{"formula": "ZnS0.330Se0.670 (lower of two TO modes)", "source": "measured", "zone-centre TO phonon [cm⁻¹]": 211}
{"formula": "InP (F-43m, zincblende, 300 K)", "source": "measured", "zone-centre TO phonon [cm⁻¹]": 307}
{"formula": "Ge (Fd-3m, diamond, Raman phonon, 300 K)", "source": "measured", "zone-centre TO phonon [cm⁻¹]": 298}
{"formula": "GaAs", "source": "measured", "zone-centre TO phonon [cm⁻¹]": 273}
{"formula": "ZnS (zincblende)", "source": "measured", "zone-centre TO phonon [cm⁻¹]": 279}
{"formula": "NaCl (low temperature)", "source": "measured", "zone-centre TO phonon [cm⁻¹]": 178}
{"formula": "ZnS0.597Se0.403 (lower of two TO modes)", "source": "measured", "zone-centre TO phonon [cm⁻¹]": 214}
{"formula": "PbTe (bulk sample)", "source": "measured", "zone-centre TO phonon [cm⁻¹]": 18}
{"formula": "LiH (not a low-temperature value)", "source": "measured", "zone-centre TO phonon [cm⁻¹]": 590}
{"formula": "HgSe (F-43m, zinc blende, 298 K)", "source": "measured", "zone-centre TO phonon [cm⁻¹]": 130}
{"formula": "MnO (Fm-3m, rocksalt, 298 K)", "source": "measured", "zone-centre TO phonon [cm⁻¹]": 262}
{"formula": "CdF2 (Fm-3m, fluorite, 298 K)", "source": "measured", "zone-centre TO phonon [cm⁻¹]": 209}
{"formula": "LiF (85 K)", "source": "measured", "zone-centre TO phonon [cm⁻¹]": 315}
{"formula": "RbI (Fm-3m, film, NaCl structure, 298 K)", "source": "measured", "zone-centre TO phonon [cm⁻¹]": 76}
{"formula": "SrF2", "source": "measured", "zone-centre TO phonon [cm⁻¹]": 219}
{"formula": "BaS (Fm-3m, NaCl type)", "source": "measured", "zone-centre TO phonon [cm⁻¹]": 158}
{"formula": "GaSb (ZnS structure, 4 K)", "source": "measured", "zone-centre TO phonon [cm⁻¹]": 231}
{"formula": "SiC (film, β, zincblende, film on Si)", "source": "measured", "zone-centre TO phonon [cm⁻¹]": 794}
{"formula": "AgI (β, E1, 80 K)", "source": "measured", "zone-centre TO phonon [cm⁻¹]": 106}
{"formula": "KCl (Fm-3m, NaCl structure)", "source": "measured", "zone-centre TO phonon [cm⁻¹]": 142}
{"formula": "InP (cubic, 298 K)", "source": "measured", "zone-centre TO phonon [cm⁻¹]": 303}
{"formula": "Si (Fd-3m, diamond, degenerate with LO, 298 K)", "source": "measured", "zone-centre TO phonon [cm⁻¹]": 521}
{"formula": "CdTe (F-43m, zincblende, 300 K)", "source": "measured", "zone-centre TO phonon [cm⁻¹]": 143}
{"formula": "PbSe (Fm-3m, NaCl type, 300 K)", "source": "measured", "zone-centre TO phonon [cm⁻¹]": 44}
{"formula": "LiCl (low temperature)", "source": "measured", "zone-centre TO phonon [cm⁻¹]": 221}
{"formula": "PbTe (4.2 K)", "source": "measured", "zone-centre TO phonon [cm⁻¹]": 19}
{"formula": "LiF (Fm-3m, rock-salt)", "source": "measured", "zone-centre TO phonon [cm⁻¹]": 305}
{"formula": "BaO", "source": "measured", "zone-centre TO phonon [cm⁻¹]": 146}
{"formula": "BeO (P63mc, wurtzite (bromellite), E1)", "source": "measured", "zone-centre TO phonon [cm⁻¹]": 723}
{"formula": "CsBr (low temperature)", "source": "measured", "zone-centre TO phonon [cm⁻¹]": 78}
{"formula": "PbSe", "source": "measured", "zone-centre TO phonon [cm⁻¹]": 40}
{"formula": "C (film, diamond, CVD-grown)", "source": "measured", "zone-centre TO phonon [cm⁻¹]": 1330}